Experiments find that W (99.5 wt% W, sintered, hot swaged and annealed) has a linear thermal expansion coefficient of 4.5 10⁻⁶/K. Experiment gives LaAlO3 (perovskite) a linear thermal expansion coefficient of 10.7 10⁻⁶/K.